compound, source, static permittivity
"ZnSe (at 10 kHz, 298 K)", measured, 9.1
MgO (substrate), measured, 9.4
"GaN (P63mc, film, wurtzite, derived from measured LO/TO frequencies with epsilon infinity 5.29, along c)", measured, 10
"La3Ga5SiO14 (langasite, average of several studies, along c)", measured, 51
"Ca2Nb2O7 (constant strain (clamped), along a)", measured, 45
"BeO (ceramic, at 1 MHz, 99.5% purity, 573 K)", measured, 6.8
"Ba2NaNb5O15 (orthorhombic tungsten bronze, along c, 298 K)", measured, 43
"NiO (film, thermally grown oxide film)", measured, 14
"K0.44Na0.52Li0.04Nb0.86Ta0.10Sb0.04O3 (ceramic, <100> oriented ceramic)", measured, 1570
ZnTe, measured, 9.7
"ZnTe (F-43m, zincblende)", measured, 9.9
"Ca0.16Sm0.16Li0.3Nd0.3TiO3 (ceramic, at microwave frequency)", measured, 110